- YbCl3 (C2/m, monoclinic AlCl3 type, 298 K): formation enthalpy (experimental) -960 kJ/mol
- Rb2CO3 (monoclinic, 298 K): formation enthalpy (experimental) -1133 kJ/mol
- KBH4 (cubic): formation enthalpy (experimental) -227 kJ/mol
- HfC: formation enthalpy (experimental) -209.6 kJ/mol
- AlOOH (boehmite, 298 K): formation enthalpy (experimental) -986.8 kJ/mol
- Ba2SrPuO6 (298.15 K): formation enthalpy (experimental) -3023.3 kJ/mol
- KI (cubic): formation enthalpy (experimental) -331 kJ/mol
- NiSb (hexagonal, 298 K): formation enthalpy (experimental) -66 kJ/mol